Laboratory data

[experimental] Si (density-of-states, from measured longitudinal and transverse masses): electron mass = 1.0618 m_e
[experimental] As2Se3: electron mass = 0.36 m_e
[experimental] Ge (longitudinal, 4 K): electron mass = 1.58 m_e
[experimental] ZnO (film, polaron mass): electron mass = 0.29 m_e
[experimental] Bi2Te3 (rhombohedral): electron mass = 0.45 m_e
[experimental] GaAs (average over x, y, z directions, 300 K): electron mass = 0.067 m_e
[experimental] BaSnO3 (Pm-3m, film, 1.6e+19 carriers per cm³, cubic perovskite, n-type, at or below this carrier density): electron mass = 0.19 m_e
[experimental] GaAs (electrons at GaAs-AlGaAs heterojunction, approximate): electron mass = 0.067 m_e
[experimental] Ge (1.1e+19 carriers per cm³, conductivity (optical) mass from free-carrier susceptibility, heavily doped n-type): electron mass = 0.21 m_e
[experimental] Sn (Fd-3m, α, diamond): electron mass = 0.02 m_e
[experimental] HgS0.3Se0.7 (n-type, 4 to 6e17 cm-3 at 77 K): electron mass = 0.021 m_e
[experimental] InSb (n-type, band-edge (zero-k) mass from nonparabolic band fit, 298 K): electron mass = 0.0135 m_e